Experiment gives ZnO (298.15 K) a formation enthalpy of -348 kJ/mol.
Experiment gives Bi2Se3 (rhombohedral, 298 K) a formation enthalpy of -140 kJ/mol.
Experiments find that SnO2 (tetragonal, 298.15 K) has a formation enthalpy of -578 kJ/mol.
Experiments find that ZnSeO3 (β, approximate, derived from dissolution enthalpy, 298 K) has a formation enthalpy of -653 kJ/mol.
Experiment gives Mn(NO3)2 (298 K) a formation enthalpy of -576 kJ/mol.
Experiments find that BeCl2 (mean of two determinations, apparently mixed alpha and beta forms, 298.15 K) has a formation enthalpy of -494 kJ/mol.
Experiment gives Na2MoO4(H2O)2 (298 K) a formation enthalpy of -2060 kJ/mol.
Experiment gives ZnBr2(NH3)4 a formation enthalpy of -808 kJ/mol.